By experiment, one obtains for Ga2O3 (electron-beam evaporated Ga2O3, with GaN, Ga2O3's edge is higher) a size of the conduction band offset of 0.3 eV.